| formula | bond length [Å], experimental |
|---|---|
| Na4Al3Si3O12Cl (sodalite, for Al-O) | 1.7 |
| Na4Sn2Ge4O12(OH)4 (P-1, shortest at Ge(2) site, for Ge-O) | 1.7 |
| Mg2SiO4 (Pnma, forsterite, Mg(1)-O(2) bond, for Mg-O, 803 K) | 2.1 |
| MnF3 (long bond of three distinct Mn-F distances, for Mn-F) | 2.1 |